Values from experiment

Q: What unit cell has been measured for YCo2B2 (I4/mmm, 298 K)?
A: c = 9.36 Å.

Task: give the experimental result for Na4.74Nd4.26(O0.52F0.48)(SiO4)4 (I-4, tetragonal).
Answer: unit cell a = 12.13 Å, c = 5.47 Å

Q: What unit cell has been measured for K3As (P63/mmc, Na3As type)?
A: a = 5.79 Å.

Task: give the experimental result for Ag2O (cubic C3).
Answer: unit cell a = 4.74 Å

Q: What unit cell has been measured for Sr3La6(SiO4)6 (P63/m, apatite)?
A: a = 9.71 Å, c = 7.24 Å.

Task: give the experimental result for Cd2InSe3Cl (P63mc, wurtzite type).
Answer: unit cell a = 4.22 Å, c = 6.89 Å

Q: What unit cell has been measured for CoS (P63/mmc, NiAs type)?
A: a = 3.38 Å, c = 5.2 Å.

Task: give the experimental result for Na3HfF7 (body-centred tetragonal).
Answer: unit cell a = 5.31 Å, c = 10.5 Å